E_g(Cu4SnS4) = 0.92 eV. What is the gap of diholmium trisulfide? It is 2.58 eV.